Experimental results

According to lab measurements, V5Si3 (tetragonal, 298 K) has a standard entropy of 178 J/(mol K).
In the laboratory, K2CrO4 (298 K) shows a standard entropy of 200 J/(mol K).
According to lab measurements, ZnCO3 (smithsonite, 298.15 K) has a standard entropy of 81 J/(mol K).
In the laboratory, AsS (realgar, 298.15 K) shows a standard entropy of 64 J/(mol K).
In the laboratory, GeSe2 (298 K) shows a standard entropy of 112 J/(mol K).
In the laboratory, Al2TiO5 (298 K) shows a standard entropy of 110 J/(mol K).
According to lab measurements, CaMgSi2O6 (diopside, 298.15 K) has a standard entropy of 143 J/(mol K).
According to lab measurements, BaBr2 (298 K) has a standard entropy of 146 J/(mol K).
In the laboratory, SiO2 (α-quartz, 298.15 K) shows a standard entropy of 41 J/(mol K).
According to lab measurements, Na2SO3 has a standard entropy of 146 J/(mol K).
In the laboratory, TiSi (298 K) shows a standard entropy of 49 J/(mol K).
In the laboratory, SnS2 (298 K) shows a standard entropy of 87 J/(mol K).
According to lab measurements, Al2SiO5 (Pnnm, andalusite, 298 K) has a standard entropy of 99 J/(mol K).
According to lab measurements, ZnO (hexagonal) has a standard entropy of 44 J/(mol K).
According to lab measurements, Cu (fcc, 298 K) has a standard entropy of 33 J/(mol K).
According to lab measurements, MgTi2O5 (298 K) has a standard entropy of 127 J/(mol K).
According to lab measurements, CuBi3Se5 (298 K) has a standard entropy of 422 J/(mol K).
In the laboratory, HIO3 shows a standard entropy of 118 J/(mol K).
According to lab measurements, NaUO3 (298.15 K) has a standard entropy of 133 J/(mol K).
In the laboratory, Sr (298 K) shows a standard entropy of 55 J/(mol K).
In the laboratory, C (Fd-3m, diamond, 298.15 K) shows a standard entropy of 2.4 J/(mol K).
In the laboratory, ZnS (P63mc, wurtzite, 298 K) shows a standard entropy of 59 J/(mol K).
In the laboratory, MnO (298 K) shows a standard entropy of 60 J/(mol K).
In the laboratory, Cr2Ta (298 K) shows a standard entropy of 88 J/(mol K).